Values from experiment

Bi2S3 (298.15 K) | measured | formation enthalpy -143 kJ/mol
N2O5 (solid, 298 K) | measured | formation enthalpy -42 kJ/mol
Be(OH)2 (amorphous, freshly precipitated, 298 K) | measured | formation enthalpy -898 kJ/mol
NbGe0.15 (Nb3Ge phase, Nb-rich limit, 298 K) | measured | formation enthalpy -17 kJ/mol
Bi2Se3 (R-3m) | measured | formation enthalpy -140 kJ/mol
NaClO4 (rhombic, 298 K) | measured | formation enthalpy -382 kJ/mol
LiI(H2O)2 (298 K) | measured | formation enthalpy -890 kJ/mol
CaS (298 K) | measured | formation enthalpy -476 kJ/mol
FeSb (298 K) | measured | formation enthalpy -10 kJ/mol
NiAl (β) | measured | formation enthalpy -134 kJ/mol
Na2SO4 (298 K) | measured | formation enthalpy -1400 kJ/mol
Al2S3 (hexagonal, 298 K) | measured | formation enthalpy -724 kJ/mol
Sr(NO3)2(H2O)4 (monoclinic) | measured | formation enthalpy -2150 kJ/mol
Sm2O3 (298 K) | measured | formation enthalpy -1820 kJ/mol
MnSe (α, evaluated from high-temperature and solubility data, 298.15 K) | measured | formation enthalpy -178 kJ/mol
Mg(ClO4)2 | measured | formation enthalpy -587 kJ/mol
Na2HPO4(H2O)7 (298.15 K) | measured | formation enthalpy -3820 kJ/mol
Al(NO3)3(H2O)9 (monoclinic, 298.15 K) | measured | formation enthalpy -3760 kJ/mol
CuCl2 (298.15 K) | measured | formation enthalpy -205 kJ/mol
GeO2 (298 K) | measured | formation enthalpy -580 kJ/mol
Pb2SiO4 | measured | formation enthalpy -1380 kJ/mol
Pb2SO5 (C2/m, lanarkite, 298 K) | measured | formation enthalpy -1180 kJ/mol
HgF2 (298 K) | measured | formation enthalpy -405 kJ/mol
MnO (cubic, 298 K) | measured | formation enthalpy -385 kJ/mol
TaC (Fm-3m, NaCl-type) | measured | formation enthalpy -140 kJ/mol
CoSO4 (298 K) | measured | formation enthalpy -871 kJ/mol
CsI (298 K) | measured | formation enthalpy -348 kJ/mol
ScOCl (298 K) | measured | formation enthalpy -957 kJ/mol
AgP2 | measured | formation enthalpy -46 kJ/mol
NaCl (cubic, 298 K) | measured | formation enthalpy -411 kJ/mol
Cu2S (α, 298.15 K) | measured | formation enthalpy -81 kJ/mol
AlCl3 (hexagonal layer lattice, 298 K) | measured | formation enthalpy -705 kJ/mol